composition, source, activation energy of diffusion [kcal/mol]
"NaAlSi3O8 (albite, Ab 98.6 composition, for O, 673 to 1073 K)", lab-measured, 26
"Co0.7Ni0.3 (polycrystal, paramagnetic region, for Ni, 1323 to 1523 K)", lab-measured, 64.8
"Fe0.918Si0.082 (polycrystal, for Fe, 1073 to 1573 K)", lab-measured, 50.9
Zn (for Zn), lab-measured, 21.8
"Ni (0.17-1.2 at% C, for C)", lab-measured, 40
"Ti (polycrystal, β, low-activation-energy term of two-exponential fit, for Co, 1183 to 1923 K)", lab-measured, 30.9
"Fe0.1Ni0.9 (Fm-3m, gamma, chemical interdiffusion, for Ni, 1273 to 1563 K)", lab-measured, 74.8
"Ni (bulk self-diffusion, for Ni)", lab-measured, 65
"Ag2S (β (monoclinic, low-temperature), approximate value, below 177 C, for Ag)", lab-measured, 10.5
"Sn (I41/amd, β, for Sn, in the basal plane, 451 to 495 K)", lab-measured, 23.3
"SiO2 (amorphous, isotope Ne-20, for Ne, 713 to 1258 K)", lab-measured, 11.37
"Nb (polycrystal, for W, 2175 to 2443 K)", lab-measured, 156